Measured properties

Experiments find that Y2Ba4Cu7O15 (247, O15-delta) has a unit cell of a = 3.854 Å, b = 3.874 Å, c = 50.4 Å.
Experiments find that DyCo2.5Ga0.5 (P63/mmc, CeNi3 type) has a unit cell of a = 5.069 Å, c = 16.33 Å.
Experiment gives CsCoCl3(H2O)2 (orthorhombic) a unit cell of a = 8.914 Å, b = 7.174 Å, c = 11.36 Å.
Experiment gives NH4Ga(BP2O8(OH)) (monoclinic) a unit cell of a = 9.281 Å, b = 8.292 Å, c = 9.564 Å.
Experiment gives Sr (γ, cI2) a unit cell of a = 4.85 Å.
Experiments find that Nd6Fe11Ga3 (La6Co11Ga3 type) has a unit cell of a = 8.043 Å, c = 23.023 Å.
Experiment gives SiC (393R, hexagonal axes) a unit cell of a = 3.079 Å.
Experiment gives Sb2O5 a unit cell of a = 12.74 Å, b = 4.79 Å, c = 5.45 Å.